GaAs (F-43m, zinc blende) | measured | zone-centre TO phonon 273 cm⁻¹